{"formula": "Si (film, polycrystalline, LPCVD)", "source": "measured", "density [g/cm³]": 2.3}
{"formula": "Ti0.876Mo0.062Nb0.062 (polycrystal, β (cubic), as-cast, 11.1 wt% Mo, 10.8 wt% Nb, possible trace omega phase)", "source": "measured", "density [g/cm³]": 5.1}
{"formula": "Mg (hcp, 923 K)", "source": "measured", "density [g/cm³]": 1.61}
{"formula": "MgNH4PO4(H2O)6 (struvite, 298 K)", "source": "measured", "density [g/cm³]": 1.711}
{"formula": "NaMg3Al6(OH)4(BO3)3Si6O18 (dravite)", "source": "measured", "density [g/cm³]": 3.027}
{"formula": "Na0.92Ca0.08Al1.08Si2.92O8 (albite, natural mineral sample, 8% anorthite)", "source": "measured", "density [g/cm³]": 2.61}
{"formula": "Pd3Sn2 (stannopalladinite)", "source": "measured", "density [g/cm³]": 10.2}
{"formula": "Mg3TiB2O8 (Pnma, warwickite)", "source": "measured", "density [g/cm³]": 3.35}